Measured properties

According to lab measurements, Si3N4 (amorphous, film, CVD film deposited on c-Si at 500 C) has a band gap of 5.0 eV. According to lab measurements, GaP (indirect, 300 K) has a band gap of 2.2 eV. In the laboratory, ZnSiAs2 (I-42d, chalcopyrite, direct, 300 K) shows a band gap of 1.7 eV. According to lab measurements, Sr2Ta2O7 (powder) has a band gap of 4.5 eV. According to lab measurements, Nb2O5 (n-type) has a band gap of 3.4 eV. In the laboratory, TiO2 (I41/amd, anatase, approximate) shows a band gap of 3.2 eV. In the laboratory, ZnO (P63mc, wurtzite, low temperature, literature value used for 10 K luminescence) shows a band gap of 3.4 eV. In the laboratory, SiC (R3m, 21R) shows a band gap of 2.9 eV. According to lab measurements, CuInS2 (I-42d, film, chalcopyrite, direct, p-type) has a band gap of 1.5 eV. In the laboratory, SnI4(S8)2 (Fdd2) shows a band gap of 2.2 eV.